Reported measurements

In the laboratory, Ba2CuF6 (Ba2ZnF6 type) shows a Curie temperature of 8 K.
In the laboratory, Y2Co14B shows a Curie temperature of 1015 K.